Values from experiment

Mn7(OH)8(AsO4)2 (allactite, 298 K) by measurement -> density 3.8 g/cm³